[measured] NpS (237Np, against NpAl2, for Np, 4.2 K): isomer shift = 18 mm/s
[measured] Pt (dilute 119Sn impurity in host metal, relative to alpha-Sn, for Sn, 298 K): isomer shift = -0.42 mm/s
[measured] Fe3O4 (against stainless steel source; Fe(III) group (A sites), for Fe, 300 K): isomer shift = 0.45 mm/s
[measured] Fe2.83O4 (against metallic Fe; Fe2+,3+ B site, for Fe, 298 K): isomer shift = 0.62 mm/s
[measured] I2Cl4Br2 (against ZnTe source; first iodine site (I), for I): isomer shift = 3.5 mm/s
[measured] Y3Fe5O12 (Ia-3d, powder, garnet, against α-Fe at room temperature; octahedral (a) site, for Fe, 298 K): isomer shift = 0.37 mm/s
[measured] NpTe2 (237Np, against NpAl2, for Np, 4.2 K): isomer shift = 28 mm/s
[measured] Gd2O3 (monoclinic, first of three Gd sites, relative to 155Eu/154SmPd3 source at 12 K, for Gd, 12 K): isomer shift = 0.45 mm/s
[measured] Be3Al2Si6O18 (P6/mcc, powder, beryl (emerald), against alpha-Fe; dilute Fe3+ impurity at Al site, natural Bahia emerald, for Fe, 77 K): isomer shift = 0.65 mm/s
[measured] Fe9O3(Si6O17)(OH)5 (P21/c, deerite, vs alpha-Fe; Fe2+-Fe3+ electron exchange doublet; natural sample, minor Mg, Al, for Fe, 335 K): isomer shift = 0.72 mm/s
[measured] Gd3Fe62B14 (relative to alpha-Fe, subspectrum Fe3, site not assigned, for Fe, 300 K): isomer shift = 0.04 mm/s
[measured] Fe3O4 (magnetite, B-site, relative to stainless steel, for Fe, 300 K): isomer shift = 0.8 mm/s
[measured] Gd1.141Fe4B4 (relative to α-Fe, for Fe, 300 K): isomer shift = 0.022 mm/s
[measured] YbTe (against ZnTe source, for Te, 77 K): isomer shift = 1.3 mm/s
[measured] La0.5Sr0.5FeO3 (perovskite, relative to Fe foil, mixed-valence site with 298 kOe field, for Fe, 4.2 K): isomer shift = 0.1 mm/s
[measured] K3Fe(CN)6 (relative to alpha-Fe, for Fe, 298 K): isomer shift = -0.12 mm/s
[measured] EuPd3 (153Eu 97-keV transition, relative to Eu2O3, for Eu, 4.2 K): isomer shift = -3.1 mm/s
[measured] SiI4 (129I, relative to ZnTe, for I, 85 K): isomer shift = 0.26 mm/s
[measured] V (dilute 181Ta impurity in host metal (181W source), relative to Ta metal absorber, for Ta, 298 K): isomer shift = -34 mm/s
[measured] Pr2Fe17 (18f site, relative to room-temperature alpha-Fe, for Fe, 85 K): isomer shift = 0.065 mm/s
[measured] Eu0.7MoO4 (scheelite type, Eu(III) site, relative to EuF3, for Eu): isomer shift = 0.6 mm/s
[measured] (NH4)2IrCl6 (193Ir 73 keV line, against 193Os/Os source, for Ir, 4.2 K): isomer shift = -1.5 mm/s
[measured] La1.85Ba0.15CuO4 (ceramic, tetragonal, relative to Fe metal; dilute 57Fe probe on Cu site, for Fe, 298 K): isomer shift = 0.3 mm/s
[measured] Sm5Fe2B6 (vs alpha-Fe, Fe3 on R 6c site, for Fe, 80 K): isomer shift = 0.64 mm/s
[measured] Fe (film, α, relative to alpha-Fe; 500 nm 57Fe layer on zirconium alloy, before irradiation, for Fe): isomer shift = 0.02 mm/s
[measured] ZrTe3O8 (against Cu(I) source at 80 K, for Te, 80 K): isomer shift = 0.68 mm/s
[measured] RuO4 (relative to Ru metal, for Ru): isomer shift = 1.1 mm/s
[measured] Ni0.53Fe2.43O4 (spinel, against Fe metal; unresolved sextet of tetrahedral and octahedral Fe3+ with some Fe2+, for Fe, 285 K): isomer shift = 0.18 mm/s
[measured] FeOOH (goethite, relative to Fe foil, for Fe, 4.2 K): isomer shift = 0.49 mm/s
[measured] Fe3O4 (Fd-3m, magnetite, relative to room-temperature alpha-Fe; tetrahedral A site; slightly Co-doped (Co0.01Fe2.99O4), for Fe, 298 K): isomer shift = 0.28 mm/s
[measured] FeCO3 (relative to Fe metal, for Fe): isomer shift = 1.4 mm/s
[measured] Fe7S8 (monoclinic pyrrhotite, six-peak spectrum 1, relative to metallic iron, for Fe, 77 K): isomer shift = 0.81 mm/s